Measured properties

## ThRh (orthorhombic, 298 K)
Lab-measured results
formation enthalpy: -232.6 kJ/mol

## CdCl2(NH3)
Lab-measured results
formation enthalpy: -511 kJ/mol

## SrO2 (I4/mmm, 298 K)
Lab-measured results
formation enthalpy: -633.5 kJ/mol

## XeO3 (solid, 298 K)
Lab-measured results
formation enthalpy: 402 kJ/mol